[measured] Be2SiO4 (phenakite): density = 2.9 g/cm³
[measured] Si (solid at melting point, 1693 K): density = 2.3 g/cm³
[measured] U (unalloyed, approximate): density = 19.1 g/cm³
[measured] Cu4.7Ag3.3GeS6 (putzite, cubic, calculated from X-ray cell): density = 5.788 g/cm³
[measured] Al2(PO4)(OH)3 (C2/m, augelite, calculated from X-ray cell): density = 2.702 g/cm³
[measured] Sr4OCl6 (hexagonal, X-ray density): density = 3.47 g/cm³
[measured] ZnGa2Se4: density = 5.215 g/cm³
[measured] Al (fcc): density = 2.702 g/cm³
[measured] ClF2AsF6 (monoclinic, X-ray density): density = 2.874 g/cm³
[measured] Dy6Ge2.5S14 (P63, Al3.33Ce6S14 type, directly measured density): density = 5.54 g/cm³
[measured] GeO2 (P42/mnm, rutile, 293 K): density = 6.286 g/cm³
[measured] Mg0.9490Li0.0510 (hexagonal, 298 K): density = 1.6815 g/cm³
[measured] Ca3Al2Si3O12 (Ia-3d, garnet, 298 K): density = 3.595 g/cm³
[measured] SiC (β): density = 3.21 g/cm³
[measured] Ca3Al2(SiO4)3 (grossular garnet): density = 3.61 g/cm³
[measured] NaFeF4 (P21/c, NaNbO2F2 type): density = 3.28 g/cm³